## Ag2Se (α, cubic)
Measured results
melting point: 897 °C

## CdSnP2 (incongruent (peritectic))
Measured results
melting point: 565 °C

## Mg24Tm5
Measured results
melting point: 645 °C

## Tl3PdCl5
Measured results
melting point: 315 °C

## LiClO4
Measured results
melting point: 247 °C

## TlI
Measured results
melting point: 446 °C

## Cu2Sn3S7 (congruent, approximate)
Measured results
melting point: 803 °C

## LuBr3 (R-3, Ce-doped, 0.76 mol%)
Measured results
melting point: 1020 °C

## MnSiO3 (incongruent)
Measured results
melting point: 1290 °C

## CaGeO3 (wollastonite type, congruent)
Measured results
melting point: 1420 °C

## Mg3(VO4)2 (incongruent)
Measured results
melting point: 1150 °C

## BaS (cubic)
Measured results
melting point: 2230 °C